Values from experiment

PbMoO4 (wulfenite) by measurement -> density 6.7 g/cm³
RbSbBrF3 (P-1, triclinic) by measurement -> density 4.23 g/cm³
LuRh1.2Sn4 (phase II, pseudotetragonal, 298 K) by measurement -> density 9.6 g/cm³
K2MgSi3O8 (second phase formed on cooling) by measurement -> density 2.56 g/cm³
SiC (ceramic, hot pressed) by measurement -> density 3.2 g/cm³
KNbO3 (298 K) by measurement -> density 4.59 g/cm³
NiTiO3 (R-3) by measurement -> density 5.097 g/cm³
BaF2 (298 K) by measurement -> density 4.886 g/cm³
Tl4SnS3 (P4/ncc, directly measured density) by measurement -> density 7.85 g/cm³
S (rhombic) by measurement -> density 2.08 g/cm³
HfC (Fm-3m, NaCl type, theoretical (X-ray) density) by measurement -> density 12.7 g/cm³
Au by measurement -> density 19.34 g/cm³
Ni (commercial purity, 99.4% Ni, wrought, 298 K) by measurement -> density 8.89 g/cm³
AlO(OH) (Cmcm, boehmite, printed as specific gravity) by measurement -> density 3.01 g/cm³
Pb9Cu8Ag3Cl21(OH)16(H2O) (I4/mmm, boleite, X-ray density from cell) by measurement -> density 5.1 g/cm³
BaFe12O19 (M-type) by measurement -> density 5.295 g/cm³